Measurements on Al2O3 (R-3c, corundum, along c, 570 K) yield a static permittivity of 12.07.

Measurements on Ba2NaNb5O15 (along a, 303 K) yield a static permittivity of 246.

Measurements on CdS (P63mc, wurtzite, one of two values listed) yield a static permittivity of 9.12.

By experiment, one obtains for BaSO4 (barite, along a) a static permittivity of 7.65.

Measurements on CdGa2Se4 (in the basal plane) yield a static permittivity of 9.7.

By experiment, one obtains for GaPO4 (low-temperature form, point group 32, unclamped, at 1 kHz, along c, 298 K) a static permittivity of 6.6.

By experiment, one obtains for Ba0.3Sr0.7(Zn0.3333Nb0.6667)O3 (ceramic, microwave frequency) a static permittivity of 40.

By experiment, one obtains for Zn0.4Al2.4O4 (ceramic, spinel, at microwave frequency) a static permittivity of 8.2.

By experiment, one obtains for AgCl (cerargyrite) a static permittivity of 12.3.

Measurements on MgO (298 K) yield a static permittivity of 10.

Measurements on Ho2O3 (polycrystal, 298 K) yield a static permittivity of 12.3.

Measurements on Al0.85Sc0.15N (film, c-axis oriented sputtered film, along c, 298 K) yield a static permittivity of 14.12.

By experiment, one obtains for BeO a static permittivity of 7.16.

By experiment, one obtains for BaSO4 (barite, along a) a static permittivity of 8.1.

By experiment, one obtains for CsI (290 K) a static permittivity of 6.54.

By experiment, one obtains for PbS (rock salt, 300 K) a static permittivity of 170.

By experiment, one obtains for CaMoO4 (I41/a, ceramic, scheelite, microwave, 2% Mo excess, sintered at 1000 C) a static permittivity of 9.5.

By experiment, one obtains for Pb0.1Ca0.9Fe0.05Nb0.05Ti0.9O3 (ceramic, at 2.8 GHz) a static permittivity of 164.

By experiment, one obtains for InSe a static permittivity of 10.6.

Measurements on MgO (Fm-3m, cubic NaCl type) yield a static permittivity of 10.

By experiment, one obtains for PbZr0.52Ti0.48O3 (ceramic, undoped, poled, approximate, along poling direction) a static permittivity of 1000.

Measurements on NH4Cl (Pm-3m, CsCl type) yield a static permittivity of 6.96.

Measurements on CdS (P63mc, wurtzite, from oscillator fit to reflectivity, along c, 290 K) yield a static permittivity of 8.9.

By experiment, one obtains for BaZrO3 (perovskite, 298 K) a static permittivity of 43.